composition, source, magnetic order
Cr0.98Os0.02, experimental, antiferromagnetic
"Fe2O3 (hematite (α), weakly ferromagnetic above about -10 C)", experimental, antiferromagnetic
"Ca3Ru2O7 (A-type, ferromagnetic RuO bilayers coupled antiferromagnetically)", experimental, antiferromagnetic
"CoPt3 (cubic, ordered)", experimental, ferromagnetic
FePt3 (atomically ordered), experimental, antiferromagnetic
ErRh2Si2 (4.2 K), experimental, antiferromagnetic
"EuTe (Fm-3m, NaCl structure, type II fcc ordering)", experimental, antiferromagnetic
CrSBr (4-layer exfoliated flake), experimental, antiferromagnetic
Nd0.5Sr0.5MnO3 (charge-ordered low-temperature state), experimental, antiferromagnetic
"FeO (Fm-3m, NaCl type, exactly stoichiometric FeO not known)", experimental, antiferromagnetic
"Cu2MnAl (Heusler, ordered, ordered condition)", experimental, ferromagnetic
"Sm0.5Ca0.5MnO3 (Pnma, polycrystal, bulk sample, CE-type, charge ordered)", experimental, antiferromagnetic
La0.667Sr0.333MnO3 (perovskite), experimental, ferromagnetic
"In0.93Mn0.07As (film, 30 nm layer on GaSb)", experimental, ferromagnetic
"BiFeO3 (G-type, possibly weakly ferromagnetic)", experimental, antiferromagnetic
NiO, experimental, antiferromagnetic